As measured, SrCoO3 (perovskite, approximate) is found to have a Curie temperature of 305 K.
USTe (Pnma, PbCl2 type) was studied experimentally, and its Curie temperature equals 87 K.
Co was studied experimentally, and its Curie temperature equals 1388 K.
URhGe (zero field) was studied experimentally, and its Curie temperature equals 9.5 K.
As measured, Eu8Ga16Ge30 (type-VIII clathrate) is found to have a Curie temperature of 10.5 K.
As measured, YbTiO3 is found to have a Curie temperature of 39 K.
CdCr2Se4 (Fd-3m, spinel) was studied experimentally, and its Curie temperature equals 129 K.
Gd2Co17 (R-3m, Th2Zn17 type) was studied experimentally, and its Curie temperature equals 1210 K.
Sm2Fe17N3 was studied experimentally, and its Curie temperature equals 740 K.
As measured, (Bi0.92Mn0.08)2Se3 (film, bulk of film) is found to have a Curie temperature of 5.5 K.
As measured, Fe3O4 (spinel, approximate) is found to have a Curie temperature of 850 K.
As measured, SrFe12O19 (P63/mmc, M-type hexagonal) is found to have a Curie temperature of 732 K.
LiZn0.5Mn1.5O4 (powder, spinel) was studied experimentally, and its Curie temperature equals 22 K.
As measured, Tb3Fe27.0Cr2.0 (C2/m, powder) is found to have a Curie temperature of 470 K.
SrAl1.9Fe10.1O19 (polycrystal, M-type) was studied experimentally, and its Curie temperature equals 630 K.
As measured, ErRh4B4 (reentrant superconductor) is found to have a Curie temperature of 0.96 K.